{"formula": "ZnO ((10-10) face, isosteric heat, for CO2, 300 K)", "source": "measured", "heat of adsorption [kJ/mol]": 70}
{"formula": "CsCl (second-law, tracer amounts, for PaCl5)", "source": "measured", "heat of adsorption [kJ/mol]": 126}
{"formula": "Rh ((111) face, for CO)", "source": "measured", "heat of adsorption [kJ/mol]": 134}
{"formula": "Ta (standard enthalpy, third-law analysis assuming mobile adsorption, for Bk, 1700 K)", "source": "measured", "heat of adsorption [kJ/mol]": 399}
{"formula": "Pt ((111) face, initial heat, low coverage, for C2H4, 300 K)", "source": "measured", "heat of adsorption [kJ/mol]": 195}
{"formula": "Ge (polycrystal, zero coverage limit, for O2, 298 K)", "source": "measured", "heat of adsorption [kJ/mol]": 550}
{"formula": "Fe3O4 (powder, but-1-ene on oxide catalyst, for C4H8)", "source": "measured", "heat of adsorption [kJ/mol]": 86}
{"formula": "Fe ((100) face, initial heat, low coverage, for H2)", "source": "measured", "heat of adsorption [kJ/mol]": 100}
{"formula": "Mo (chemisorption, for O2)", "source": "measured", "heat of adsorption [kJ/mol]": 719}
{"formula": "Pt ((110) face, fcc, approximate average of reported low-coverage values, for H2)", "source": "measured", "heat of adsorption [kJ/mol]": 75}
{"formula": "Fe ((100) face, molecular chemisorbed N2, for N2)", "source": "measured", "heat of adsorption [kJ/mol]": 31}
{"formula": "CuCl ((111) face, for CO)", "source": "measured", "heat of adsorption [kJ/mol]": 96}
{"formula": "Cr2O3 (R-3c, (0001) face, corundum, low coverage, Cr-terminated surface, for CO)", "source": "measured", "heat of adsorption [kJ/mol]": 45}
{"formula": "Mn (film, initial heat, evaporated film, for H2)", "source": "measured", "heat of adsorption [kJ/mol]": 71}
{"formula": "Co (P63/mmc, (0001) face, hcp, initial heat, constant up to coverage 0.3, for CO)", "source": "measured", "heat of adsorption [kJ/mol]": 128}
{"formula": "Pd ((111) face, for H2)", "source": "measured", "heat of adsorption [kJ/mol]": 88}
{"formula": "Cr2O3 (film, (001) face, molecular chemisorption at Cr cation sites, 295 K desorption peak, for H2O)", "source": "measured", "heat of adsorption [kJ/mol]": 92}
{"formula": "Pd ((100) face, terrace sites, vicinal 8 deg, <100> steps, zero coverage limit, for Xe)", "source": "measured", "heat of adsorption [kJ/mol]": 38}
{"formula": "C (graphite, isosteric heat, for CH4, 130 K)", "source": "measured", "heat of adsorption [kJ/mol]": 11}